Experimental results

According to lab measurements, Ni (polycrystal, nanocrystalline electrodeposit, grain size 96 nm) has a Poisson's ratio of 0.279.
In the laboratory, SiO2 (amorphous, film, ion-beam sputtered, annealed at 750 C) shows a Poisson's ratio of 0.21.
According to lab measurements, Si3N4 (ceramic) has a Poisson's ratio of 0.278.
According to lab measurements, Pd77.5Cu6Si16.5 (amorphous) has a Poisson's ratio of 0.4.
In the laboratory, Pd (fcc, load along [110], transverse strain along [1-10]; from measured elastic constants, along [110], 300 K) shows a Poisson's ratio of -0.049.
According to lab measurements, SrF2 (Fm-3m) has a Poisson's ratio of 0.29.
According to lab measurements, UO2 (Fm-3m, ceramic, fluorite, corrected to full density, 300 K) has a Poisson's ratio of 0.321.
In the laboratory, Ti3AlCN shows a Poisson's ratio of 0.21.
According to lab measurements, Si3N4 (amorphous, film, typical process film, 298 K) has a Poisson's ratio of 0.26.
In the laboratory, Al2O3 (ceramic, sintered ceramic of density 3.8 g/cm3) shows a Poisson's ratio of 0.25.
In the laboratory, Mn3Al2Si3O12 (Ia-3d, garnet, Hill average from single-crystal constants, 298 K) shows a Poisson's ratio of 0.274.
According to lab measurements, Pd (quasi-isotropic, 298 K) has a Poisson's ratio of 0.3893.
In the laboratory, Ti (isotropic aggregate, 293 K) shows a Poisson's ratio of 0.321.
According to lab measurements, Al2O3 (R-3c, α-Al2O3, adiabatic, Hill average of single-crystal constants, 300 K) has a Poisson's ratio of 0.228.
In the laboratory, Ba6Yb2Al4O15 (ceramic, about 95% dense ceramic, 298 K) shows a Poisson's ratio of 0.216.
According to lab measurements, Sn (polycrystal, commercially pure, 298 K) has a Poisson's ratio of 0.33.
In the laboratory, Fe (300 K) shows a Poisson's ratio of 0.288.
According to lab measurements, SiC (ceramic, sintered ceramic of density 3.1 g/cm3) has a Poisson's ratio of 0.16.
According to lab measurements, UO2 (polycrystal, cubic, polycrystal average from single-crystal data, 293 K) has a Poisson's ratio of 0.319.
According to lab measurements, Ni (polycrystal, commercial purity, 298 K) has a Poisson's ratio of 0.31.
According to lab measurements, MgO (Fm-3m, rock salt, Hill average of single-crystal elastic constants, 300 K) has a Poisson's ratio of 0.183.
According to lab measurements, CsI (Pm-3m, CsCl type, Hill average of measured single-crystal constants, 300 K) has a Poisson's ratio of 0.256.
According to lab measurements, NaCl has a Poisson's ratio of 0.252.
According to lab measurements, Ce0.9Fe3.5Co0.5Sb12 (polycrystal, skutterudite, CGSR and wet-milled powder) has a Poisson's ratio of 0.242.
According to lab measurements, C60 (pristine fullerite) has a Poisson's ratio of 0.31.
In the laboratory, Al shows a Poisson's ratio of 0.329.
According to lab measurements, Ni (polycrystal, nanocrystalline electrodeposit, grain size 30 nm) has a Poisson's ratio of 0.3115.
In the laboratory, ZrSi2 shows a Poisson's ratio of 0.22.
According to lab measurements, ZrO2 (ceramic, monoclinic) has a Poisson's ratio of 0.3.
According to lab measurements, KI (polycrystal, 298 K) has a Poisson's ratio of 0.29.
In the laboratory, Na0.7WO3 (cubic, Hill average of single-crystal elastic constants, 436 K) shows a Poisson's ratio of 0.186.
According to lab measurements, Al2O3 (ceramic, 773 K) has a Poisson's ratio of 0.22.